Experimental results

| formula | density [g/cm³], lab-measured |
|---|---|
| Ba(UO2)2(PO4)2(H2O)8 (uranocircite) | 3.53 |